For SiC (α), E_g = 3.0 eV.

Mercury(II) bromide (HgBr₂) is a wide-gap material. Its band gap is 3.6 eV.